Experimental results

[measured] SiO2 (α-quartz, in the basal plane, 273 K): thermal conductivity = 7.1 W/(m K)
[measured] Al6Si2O13 (mullite, 1273 K): thermal conductivity = 3.4 W/(m K)